{"formula": "CsBr (Pm-3m, CsCl structure)", "source": "experimental", "band gap [eV]": 7.3}